Experiments find that GaN (wurtzite, 300 K) has a density of 6.1 g/cm³. Experiment gives TiC (listed as TiC1-x) a density of 4.93 g/cm³. Experiments find that Bi12SiO20 (cubic) has a density of 9.21 g/cm³. Experiments find that Na2Fe(CN)5(NO)(H2O)2 (Pnnm) has a density of 1.76 g/cm³. Experiments find that NaSmGeO4 (Pna21, X-ray density) has a density of 5.13 g/cm³. Experiments find that AlO(OH) (Pnma, diaspore, 298 K) has a density of 3.378 g/cm³. Experiments find that MgAl2(SO4)4(H2O)22 (P2, pickeringite, calculated from X-ray cell) has a density of 1.84 g/cm³. Experiments find that CaMgSiO4 (monticellite (olivine), 298 K) has a density of 3.116 g/cm³. Experiment gives Cu6Hg0.92GeS5.92 (cubic) a density of 5.494 g/cm³. Experiments find that Ca2B6O11(H2O)5 (298 K) has a density of 2.42 g/cm³. Experiments find that TaB2 (theoretical density) has a density of 12.6 g/cm³. Experiments find that Rb2S (given as specific gravity) has a density of 2.912 g/cm³. Experiments find that Pt has a density of 21.4 g/cm³. Experiment gives Si (Fd-3m, diamond, high purity, 298.15 K) a density of 2.329 g/cm³. Experiments find that Fe3Al2Si3O12 (Ia-3d, almandine, calculated from lattice constant) has a density of 4.315 g/cm³. Experiment gives Pb3Cl4(OH)2 (P21/c, fiedlerite) a density of 5.88 g/cm³. Experiments find that Ce(CO3)(OH) (P-62c, hydroxylbastnäsite) has a density of 4.79 g/cm³. Experiments find that BeO (whisker) has a density of 3.01 g/cm³. Experiments find that Pd0.4725Cu0.5275 has a density of 10.6 g/cm³. Experiments find that Mg (specific gravity relative to water at 4 C) has a density of 1.74 g/cm³. Experiment gives NbB2 a density of 6.9 g/cm³. Experiments find that Ca5(PO4)3F (apatite) has a density of 3.15 g/cm³. Experiment gives OsF6 (cubic, 298 K) a density of 4.1 g/cm³. Experiments find that Si3N4 (α, whisker) has a density of 3.18 g/cm³. Experiments find that SiO2 (quartz, specific gravity) has a density of 2.65 g/cm³. Experiment gives Cr (technically pure, 298 K) a density of 7.15 g/cm³. Experiment gives TiC (Fm-3m, ceramic, NaCl type, hot pressed, porosity below 2%, 296 K) a density of 4.93 g/cm³. Experiments find that Ba2YCu3O7 (orthorhombic, theoretical (crystallographic) density, oxygen deficiency y up to 0.2) has a density of 6.3 g/cm³. Experiments find that CoSbS (Pbca, paracostibite) has a density of 6.97 g/cm³. Experiment gives Ca3(AsO4)2(H2O)10 (P-1, rauenthalite, measured specific gravity) a density of 2.36 g/cm³. Experiments find that NaBSi2O6(H2O) (P21, searlesite) has a density of 2.46 g/cm³. Experiment gives Re2O7 (298 K) a density of 6.103 g/cm³.